Experimental results

In the laboratory, Ni (tritium diffusing, for T, 723 to 1273 K) shows a diffusion prefactor D0 of 0.0043 cm²/s.
According to lab measurements, Nb (below 223 K, for H) has a diffusion prefactor D0 of 9e-05 cm²/s.